Some typical values of the bandgap are 1.9 eV for La5Ti2CuS5O7 and 0 eV for AlLa3.